Reported measurements

compound & method & density [g/cm³] \\
\hline
ZnO (zincite) & experiment & 5.7 \\
Cu (international annealed copper standard) & experiment & 8.9 \\
Na2S (cubic, 287 K) & experiment & 1.9 \\
CaC2 & experiment & 2.1 \\
Ni0.689Fe0.311 (composition converted from weight percent) & experiment & 8.5 \\
Ag (approximate, rounded value) & experiment & 10 \\
BaH2 (298 K) & experiment & 4.2 \\
H2SeO4(H2O) (given as specific gravity) & experiment & 2.6 \\
SiO2 (nonasil, guest-free microporous framework) & experiment & 1.9 \\
TbN (theoretical density, cubic) & experiment & 9.6 \\
N2 (hexagonal) & experiment & 0.96 \\
CaF2 (Fm-3m, fluorite, from specific gravity) & experiment & 3.2 \\